| Material | Band gap (eV) |
|---|---|
| PtSb | 0 |
| La4FeSb2S10 | 1.0 |